Experimental results

According to lab measurements, Co (Fm-3m, fcc, high-temperature form, stable above 417 C) has a unit cell of a = 3.544 Å.
According to lab measurements, NbGe2 (hexagonal) has a unit cell of a = 4.966 Å, c = 6.781 Å.
According to lab measurements, ZnNaPO4 (high-temperature form, tridymite-like, hexagonal) has a unit cell of a = 8.735 Å, c = 8.06 Å.
According to lab measurements, Ca2Mn(PO4)2(H2O)2 (fairfieldite) has a unit cell of a = 5.79 Å, b = 6.57 Å, c = 5.51 Å.
According to lab measurements, TaH0.8 (β, distorted cell treated as tetragonal) has a unit cell of a = 4.804 Å, c = 3.382 Å.
In the laboratory, AgBr (Fm-3m, NaCl type, 298 K) shows a unit cell of a = 5.772 Å.
In the laboratory, BaUO3 (perovskite type) shows a unit cell of a = 4.411 Å.
According to lab measurements, AuSn (P63/mmc, NiAs type) has a unit cell of a = 4.314 Å, c = 5.512 Å.
In the laboratory, Rb6C60 (powder, bcc) shows a unit cell of a = 11.54 Å.
According to lab measurements, MgCe2(CO3)4 (sahamalite) has a unit cell of b = 16.21 Å, c = 4.63 Å.
According to lab measurements, Ga2Te3 (cubic) has a unit cell of a = 5.898 Å.
According to lab measurements, V3Ni (Pm-3n, Cr3Si type (A15)) has a unit cell of a = 4.712 Å.
According to lab measurements, SbFe2(SiO4)2(OH) (chapmanite) has a unit cell of a = 5.19 Å, b = 8.99 Å, c = 7.7 Å.
In the laboratory, Cu3AsS4 (I-42m, famatinite) shows a unit cell of a = 5.29 Å, c = 10.465 Å.
In the laboratory, Y (α, hcp) shows a unit cell of a = 3.647 Å, c = 5.731 Å.
According to lab measurements, Mo2N (fcc) has a unit cell of a = 4.131 Å.